Experimental results

composition, source, transition pressure [GPa]
"KHSO4 (III, to IV, 389.6 K)", lab-measured, 0.295
"Sb (R-3m, α (α-As type, hR2), to β, β-Sb type (mP4))", lab-measured, 8
"Hg (α (rhombohedral), to β-Hg (body-centered tetragonal), 298 K)", lab-measured, 3.4
"Fe0.715Ni0.285 (fcc, second-order magnetic transition, ferromagnetic to nonmagnetic fcc, no structure change; shock stress, 298 K)", lab-measured, 2.5
"Ca (fcc, to bcc)", lab-measured, 19.5
Se (to bco), lab-measured, 28
"CaH2 (Pnma, cotunnite, to Ni2In structure)", lab-measured, 15
"Fe2SiO4 (olivine, to spinel, 1270 K)", lab-measured, 4.9
"Fe (α (bcc), to ε (hcp), at liquid-helium temperatures, approximate)", lab-measured, 14
"CuScO2 (delafossite, onset)", lab-measured, 13
"MgCO3 (R-3c, magnesite, to magnesite-II (C2/m), laser-heated diamond-anvil cell)", lab-measured, 80
"ZnSe (F-43m, zincblende, to rocksalt structure, 298 K)", lab-measured, 13.5